composition & method & Debye temperature [K] \\
\hline
C (Fd-3m, diamond, mean value fitted over the temperature range, calorimetric, 30 to 1169 K) & experiment & 1860 \\
SiC (F-43m, 3C) & experiment & 1080 \\
Ag (from data between one third of the Debye temperature and the Debye temperature, resistivity) & experiment & 200 \\
C (Fd-3m, diamond, approximate) & experiment & 2000 \\